Measured properties

Task: give the experimental result for Pd (293 K).
Answer: thermal conductivity 71.2 W/(m K)

Q: What thermal conductivity has been measured for HgTe (p-type, 1e18-1e19 cm-3 acceptors, 80 K)?
A: 14 W/(m K).